Experimental results

## BaTiO3 (tetragonal 4mm, unclamped (constant stress), along c)
Measured results
static permittivity: 168

## Al2O3 (R-3c, α (sapphire), in the basal plane, 298 K)
Measured results
static permittivity: 9.3

## GaAs (approximate, microwave substrate)
Measured results
static permittivity: 13

## LiNbO3 (trigonal (3m), along c)
Measured results
static permittivity: 30

## Bi0.49Nd0.01Na0.5TiO3 (ceramic, rhombohedral, at 100 kHz, 298 K)
Measured results
static permittivity: 765

## ZnSe (radar frequency)
Measured results
static permittivity: 9

## BaEu2Ti4O12 (ceramic, at 1 MHz)
Measured results
static permittivity: 78

## Ba2La3Ti3TaO15 (ceramic, cation-deficient hexagonal perovskite, at microwave frequency, approximate value)
Measured results
static permittivity: 43

## La3Ga5.5Ta0.5O14 (Ca3Ga2Ge4O14 type, along c)
Measured results
static permittivity: 76

## CaSO4 (anhydrite, axes in Bbmm setting, along a)
Measured results
static permittivity: 9.2

## Pb0.97Nd0.02(Zr0.54Ti0.46)O3 (ceramic, eps33 at constant stress, along poling axis, along c)
Measured results
static permittivity: 1600

## SiO2 (amorphous, film, plasma-enhanced CVD, 298 K)
Measured results
static permittivity: 4.1